Reported measurements

Fe0.64Ni0.36 (component of multiphase Ni0.50Fe0.50Si2 sample, for Fe, 298 K) | lab-measured | hyperfine field 30.4 T
DyCo2.5Fe1.5B (6i2 site, for Fe, 85 K) | lab-measured | hyperfine field 16.83 T
NiFe2O4 (spinel, octahedral B site, for Fe) | lab-measured | hyperfine field 55.5 T
SrFeO2.86 (site II, Fe(4+δ)+, charge disproportionated, for Fe, 4 K) | lab-measured | hyperfine field 29.1 T
Y2Fe14B (4e site, for Fe, 298 K) | lab-measured | hyperfine field 29 T
Fe3B (powder, tetragonal, site 2; component in ball-milled powder mixture, for Fe, 298 K) | lab-measured | hyperfine field 25.6 T
YFe0.75Cr0.25O3 (powder, orthorhombic perovskite, octahedral site, sextet with 51% area, for Fe, 77 K) | lab-measured | hyperfine field 52.6 T
Fe2O3 (α, in wall painting, for Fe, 298 K) | lab-measured | hyperfine field 50.9 T
PrCo3FeB (6i2 site, for Fe, 298 K) | lab-measured | hyperfine field 13.32 T
Fe16N2 (α'', site I (first Fe neighbour of N), in aged Fe-N martensite, for Fe) | lab-measured | hyperfine field 28.8 T
Cu0.5Co0.5Fe1.99Sm0.01O4 (Fd-3m, powder, spinel, B site, for Fe, 298 K) | lab-measured | hyperfine field 49.77 T
FeOOH (β, one of three Fe components, for Fe, 77 K) | lab-measured | hyperfine field 43.7 T
Eu0.8Y0.2MnO3 (Eu3+ site, induced field, approximate, extrapolated to 0 K, for Eu) | lab-measured | hyperfine field 4 T
Fe3O4 (magnetite, sextet with isomer shift 0.27 mm/s, for Fe, 297 K) | lab-measured | hyperfine field 49 T
Fe (powder, bcc, Fe in Fe-W-C powder mixture milled 1 h, unalloyed, for Fe) | lab-measured | hyperfine field 32.92 T
YBa2Cu3O7 (saturation; dilute Fe dopant, site C (chain), oxygen content 7-δ, for Fe) | lab-measured | hyperfine field 24.3 T
FeOOH (δ, large crystals, for Fe, 295 K) | lab-measured | hyperfine field 42 T
Fe2.5Mn0.5Si (powder, A and C sites, minority component, Fe with 4 Mn and 4 Si neighbours, for Fe, 4.2 K) | lab-measured | hyperfine field 6 T
Fe (dilute impurity in iron host, for Eu) | lab-measured | hyperfine field 148 T
BaCr3Fe9O19 (P63/mmc, magnetoplumbite, 4f1 site, for Fe, 298 K) | lab-measured | hyperfine field 45.9 T
FeGe (P6/mmm, hexagonal B35, for Fe, 79 K) | lab-measured | hyperfine field 15.5 T
Fe (Im-3m, polycrystal, bcc, metallic foil, for Fe, 298 K) | lab-measured | hyperfine field 33.3 T
Tm3Fe5O12 (amorphous, film, octahedral a site, sputtered, broad field distribution, for Fe) | lab-measured | hyperfine field 46 T
FeOOH (akaganeite, third of three components, for Fe, 77 K) | lab-measured | hyperfine field 43.7 T
Fe3O4 (Fd-3m, powder, magnetite, spinel, tetrahedral A site, Fe3+; steam generator corrosion product, sample L754, for Fe) | lab-measured | hyperfine field 49 T
Zn0.6Fe2.4O4 (powder, spinel, tetrahedral A site, fine co-precipitated powder, for Fe, 298 K) | lab-measured | hyperfine field 45.2 T
BaFe11MnO19 (powder, hexaferrite, 2b site, for Fe, 300 K) | lab-measured | hyperfine field 40 T
Ho3Fe5O12 (garnet, octahedral a site, for Fe, 298 K) | lab-measured | hyperfine field 50.1 T
Tb2Co7B3 (Co 6i2 site, second of two signals, for Co, 4.2 K) | lab-measured | hyperfine field 0.96 T
Fe (bcc, for Fe) | lab-measured | hyperfine field 32.95 T
La2Co14B (8j1 site, for Co, in the basal plane, 4.2 K) | lab-measured | hyperfine field 8.91 T
Fe2O3 (R-3c, powder, hematite, in milled and annealed mixture with perovskite, for Fe, 298 K) | lab-measured | hyperfine field 51.3 T